Values from experiment

compound & method & unit cell \\
\hline
Nb2Fe4O9 (P-3c1, Nb2Mn4O9 type) & experiment & a = 5.233 Å, c = 14.236 Å \\
CaWO4 (I41/a) & experiment & a = 5.24 Å, c = 11.38 Å \\
Fe (δ, bcc, 1665 K) & experiment & a = 2.93 Å \\
NiCr2O4 (Fd-3m, spinel) & experiment & a = 8.316 Å \\
Ba0.96Pb0.04(UO2)2(V2O8)(H2O)5 (francevillite) & experiment & a = 10.419 Å, b = 8.51 Å, c = 16.763 Å \\
TbHg3 (P63/mmc, Ni3Sn type) & experiment & a = 6.565 Å, c = 4.887 Å \\
PuAl4 (orthorhombic UAl4 type) & experiment & a = 4.41 Å, b = 6.29 Å, c = 13.79 Å \\
La4RhMg (F-43m, Gd4RhIn type) & experiment & a = 14.371 Å \\
Na3CuF6 (cryolite type) & experiment & a = 5.454 Å, b = 5.666 Å, c = 7.85 Å \\
YbB6 (Pm-3m, CaB6 type) & experiment & a = 4.147 Å \\
Bi2Sr2CuO6 (Bi2201, orthorhombic) & experiment & a = 5.361 Å, b = 5.37 Å \\
Mg2Zn11 (cubic) & experiment & a = 8.55 Å \\
Cr2UO6 (powder) & experiment & a = 4.988 Å, c = 4.62 Å \\
Zr2SC (MAX phase) & experiment & a = 3.4 Å, c = 12.13 Å \\
Te (film, hexagonal, 60 nm film, 50 Hz vibration during deposition) & experiment & a = 4.457 Å, c = 5.919 Å \\
Na6(SO4)2ClF (H58 type, cubic) & experiment & a = 10.1 Å \\
Si (X-ray calibration standard) & experiment & a = 5.431 Å \\
Ti3Al (P63/mmc, polycrystal, α2, phase in two-phase Ti-Al alloy with about 1 at.% Cr and 0.5 at.% O) & experiment & a = 5.735 Å, c = 4.633 Å \\
Pb4Nd6(SiO4)6(OH)2 (P63/m, apatite) & experiment & a = 9.76 Å, c = 7.13 Å \\
Ba4Y2Cu7O14 (oxygen content 14+delta) & experiment & a = 3.851 Å, b = 3.869 Å, c = 50.29 Å \\
LiCoO2 (R-3m, hexagonal) & experiment & a = 2.805 Å, c = 14.06 Å \\
RbC24 (stage 2, two-layer repeat) & experiment & c = 17.95 Å \\
LaCl3(H2O)7 (pseudomonoclinic A-centred cell, Z=4, 298 K) & experiment & a = 9.1 Å \\
CuGaS1.5Se0.5 (I-42d, chalcopyrite) & experiment & a = 5.412 Å, c = 10.599 Å \\